Laboratory data

By experiment, one obtains for Ti0.6563Nb0.3437 (Im-3m, bcc, beta-annealed and quenched, calorimetric) a Debye temperature of 225 K.
By experiment, one obtains for Al (commercial-purity Al 1060, elastic, 293 K) a Debye temperature of 415.49 K.
By experiment, one obtains for Cu (Fm-3m, fcc, diffraction) a Debye temperature of 322 K.
Measurements on Mg (fitted to entropy at T, calorimetric, 80 K) yield a Debye temperature of 322 K.
By experiment, one obtains for Dy (low-temperature limit (0 K)) a Debye temperature of 183 K.
Measurements on Au (from heat capacity near half the Debye temperature, calorimetric) yield a Debye temperature of 180 K.
By experiment, one obtains for KCl (from heat capacity at T near half the Debye temperature, calorimetric) a Debye temperature of 230 K.
Measurements on Se70Ge30 (amorphous, glass, elastic) yield a Debye temperature of 128 K.